Measured properties

| formula | Young's modulus [GPa], experimental |
|---|---|
| MoS2 (suspended exfoliated sheets, 5-25 layers, in the basal plane) | 330 |
| SiO2 (quartz, 0° X-cut, in the basal plane) | 77 |
| Ir (fcc) | 515 |
| Mo (Im-3m, bcc, 298 K) | 324 |
| Cr0.57Al0.43N (film, magnetron sputtered coating, Poisson's ratio 0.25 assumed) | 342 |
| Pd77.5Cu6Si16.5 (amorphous) | 91 |
| Fe (rounded value) | 200 |
| Al2O3 (R-3c, sapphire, filament, along filament axis, 298 K) | 470 |
| TiN (film, 1.6 um film on steel, 15 min pre-sputtering) | 454 |
| Ni2Si (film, average in polycrystalline thin film) | 161 |
| ZrC0.964 (ceramic, hot-pressed, 3% porosity, adjusted to zero porosity, 298 K) | 386 |
| Si3N4 (ceramic, hot pressed) | 300 |
| Mo2C (cph (L'3), along boule short axis, approximately perpendicular to c, in the basal plane) | 567 |
| Ti0.497Ni0.503 (polycrystal, martensite, 200 um shape-memory fiber, annealed at 773 K and quenched) | 26 |
| Be | 284 |
| Al (polycrystal, melt-spun ribbon) | 69 |
| V (cubic, 298 K) | 129 |
| CaF2 (Fm-3m, fluorite, along [111]) | 89 |
| Ag (polycrystal, 293 K) | 83 |
| C (diamond, approximate) | 1140 |
| Cu (polycrystal, cold-drawn) | 110 |
| Ta (bcc) | 181 |
| BeO (ceramic, nominal, density 2.85 g/cm3, not fully dense) | 345 |
| Ho (P63/mmc, hcp) | 67 |